Experimental results

KNbO3 | experimental | piezoelectric coefficient e32 -1.1 C/m²